Reported measurements

compound	electron affinity (measured) [eV]
GaN	2.8
Si (bulk)	4.05
CdS	4.87
TiO2 (P42/mnm, rutile, derived from Au barrier height, assuming effective mass 9 m0)	4
BaTe (cubic, 298 K)	1.43
SrTiO3	3.65
KI	1.1
SiC (3C)	4.3
Ge	4.14
NiO	1.8
Xe (film, solid, average over films on clean and precovered Ag(110))	0.4
Zn2SnO4	4.1
C (Fd-3m, (110) face, diamond, clean surface)	0.6
ZnO	4.5
ZnS (300 K)	3.82
SrTiO3	4.1
CdTe (300 K)	4.5
C (Fd-3m, (111) face, diamond, hydrogen-terminated 1x1:H surface)	-1.27
Cu2O (Pn-3m, cuprite, approximate value, 300 K)	3.1
C (Fd-3m, diamond, hydrogen-terminated surface)	-1.3
C (Fd-3m, diamond, bare surface, without hydrogen)	0.37
SnO2 (from conduction band minimum versus vacuum)	4.22
AgBr (p-type)	3.5
ZnSe	4.1
Ne (solid, near triple point)	-1.3
GaP	3.6
InP (revised for more recent band gap values)	4.4
Na2KSb (photocathode with trace Cs (Na2KSb:Cs), approximate)	0.55
InP ((110) face)	4.38
KBr	0.8
SiO2 (amorphous, approximate, 300 K)	0.9
GaSe	3.35